Measured properties

- GaAs (film, donor, 1 MeV electron irradiated, vacancy-related centre, approximate, for As vacancy): defect level below the conduction band (experimental) 0.15 eV
- InP (deep acceptor, approximate, for Fe): defect level below the conduction band (experimental) 0.65 eV
- Si (E170 level, for TiH complex): defect level below the conduction band (experimental) 0.34 eV
- Ge (double acceptor, doubly charged A2-, for Mn): defect level below the conduction band (experimental) 0.37 eV
- Si (double donor, shallow B-center (Te0), thermal activation energy, for Te): defect level below the conduction band (experimental) 0.185 eV
- Si (double acceptor, -/--, enthalpy, for divacancy, 105 to 155 K): defect level below the conduction band (experimental) 0.225 eV
- Ge (second acceptor, -/2-, substitutional, for Au): defect level below the conduction band (experimental) 0.2 eV
- In2O3 (donor, for O vacancy): defect level below the conduction band (experimental) 0.01 eV
- Si (acceptor, substitutional, for Pt): defect level below the conduction band (experimental) 0.243 eV
- Si (doubly negative charge state, n-type, proton-irradiated, for divacancy): defect level below the conduction band (experimental) 0.25 eV
- Si (Pt-related electron trap, silicided sample, for Pt): defect level below the conduction band (experimental) 0.5 eV
- GaP (donor, isolated, P site, approximate, for O): defect level below the conduction band (experimental) 0.9 eV
- SiC (P63mc, 4H, donor, for N): defect level below the conduction band (experimental) 0.066 eV
- Si (electrically active level, for divacancy): defect level below the conduction band (experimental) 0.39 eV
- Si (donor, for Pt-H related complex): defect level below the conduction band (experimental) 0.18 eV
- CsF (thermal ionization energy of F' centre, from thermal lifetime, for F' centre (anion vacancy with two electrons)): defect level below the conduction band (experimental) 0.31 eV
- InP (double acceptor, Ni2+/Ni+, n-type InP, for Ni): defect level below the conduction band (experimental) 0.27 eV
- Si (singly negative charge state VV(-), for divacancy): defect level below the conduction band (experimental) 0.4 eV
- Si (for Mn): defect level below the conduction band (experimental) 0.41 eV
- Si (acceptor, -/0 transition, A configuration, for interstitial carbon-substitutional carbon pair (CiSiCs)): defect level below the conduction band (experimental) 0.17 eV
- Si (for Rh): defect level below the conduction band (experimental) 0.353 eV
- GaP (isoelectronic electron trap, Zn on Ga site next to O on P site, for Zn-O complex): defect level below the conduction band (experimental) 0.3 eV
- Si (acceptor, stable pair, for FeB pair): defect level below the conduction band (experimental) 0.23 eV
- C (diamond, donor, substitutional, optical excitation, for N): defect level below the conduction band (experimental) 2.2 eV
- Si (metastable defect, for substitutional P-interstitial C pair): defect level below the conduction band (experimental) 0.29 eV
- CdTe (donor, singly charged V_Te+, for Te vacancy): defect level below the conduction band (experimental) 0.018 eV
- Si (acceptor, charge transition =/-, Kr-ion irradiated, for divacancy): defect level below the conduction band (experimental) 0.21 eV
- SiC (P63mc, 4H, donor, for Cr): defect level below the conduction band (experimental) 0.74 eV
- Si (donor, interstitial, ion-implanted, annealed 410 C, for Li): defect level below the conduction band (experimental) 0.029 eV
- Si (interstitial Fe paired with substitutional B, for Fe-B pair): defect level below the conduction band (experimental) 0.23 eV
- GaN (electron trap, thermal energy without capture barrier, 24 GeV proton irradiated, for N vacancy): defect level below the conduction band (experimental) 0.08 eV
- Ge (acceptor, (--/-) transition, for Sb-vacancy complex): defect level below the conduction band (experimental) 0.2 eV